Reported measurements

As measured, MnFe1.5Cr0.5O4 is found to have a Curie temperature of 485 K.
Ho (transition from spiral antiferromagnet to conical-spiral ferromagnetic phase) was studied experimentally, and its Curie temperature equals 20 K.
As measured, SmIr2 (Fd-3m, cubic Laves) is found to have a Curie temperature of 37 K.
As measured, Co0.57Ga0.43 (quenched sample) is found to have a Curie temperature of 84 K.
As measured, Nd0.5Sr0.5MnO3 (Imma, polycrystal, charge ordering below 150 K) is found to have a Curie temperature of 267 K.
As measured, Gd4Bi3 is found to have a Curie temperature of 346 K.
Th2Fe14B was studied experimentally, and its Curie temperature equals 479 K.
As measured, NiCr0.3Fe1.7O4 (ceramic, nanocrystalline) is found to have a Curie temperature of 747.58 K.
As measured, Ni80Fe20 is found to have a Curie temperature of 873 K.
As measured, SrRuO3 (film, 10 unit cells thick, strained on Nb-doped SrTiO3 (001)) is found to have a Curie temperature of 142 K.
La(Ni0.925Al0.075)13 (amorphous) was studied experimentally, and its Curie temperature equals 85 K.
As measured, MnB2 (P6/mmm, AlB2 type) is found to have a Curie temperature of 143 K.
As measured, La0.79Ca0.21MnO3 (specimen with more doped holes) is found to have a Curie temperature of 192.6 K.
Cu2MnAl (Fm-3m, Heusler) was studied experimentally, and its Curie temperature equals 600 K.
As measured, Fe2N (ζ) is found to have a Curie temperature of 9 K.
As measured, SrRuO3 is found to have a Curie temperature of 160 K.
As measured, Y2Fe17C1.0 is found to have a Curie temperature of 510 K.
As measured, Fe3Al (ordered alloy) is found to have a Curie temperature of 713 K.
Pr0.5Sr0.5MnO3 (tetragonal perovskite, ball milled 4 h, annealed at 1400 C) was studied experimentally, and its Curie temperature equals 250 K.
As measured, Rh0.98Mn1.04Sb0.98 (F-43m, C1b) is found to have a Curie temperature of 338 K.
FeTa3S6 was studied experimentally, and its Curie temperature equals 35 K.
As measured, SrCoO3 (Pm-3m, cubic perovskite, high-pressure synthesis) is found to have a Curie temperature of 305 K.
GdCo3B2 was studied experimentally, and its Curie temperature equals 54 K.
MnAlGe (Cu2Sb type) was studied experimentally, and its Curie temperature equals 518 K.
TmCo2B2C (approximate value) was studied experimentally, and its Curie temperature equals 1 K.
As measured, Sr2FeMoO6 is found to have a Curie temperature of 420 K.
Co21W2B6 (Fm-3m, Cr23C6 type) was studied experimentally, and its Curie temperature equals 538 K.
As measured, Fe(Rh0.971Pd0.029)1.08 is found to have a Curie temperature of 664 K.
Pr2Co15Mn2 was studied experimentally, and its Curie temperature equals 929 K.
As measured, Co60B28C12 (amorphous) is found to have a Curie temperature of 377 K.
As measured, Tb (ferromagnetic to antiferromagnetic transition) is found to have a Curie temperature of 219 K.
Mn2FeReO6 (P21/c, double perovskite) was studied experimentally, and its Curie temperature equals 520 K.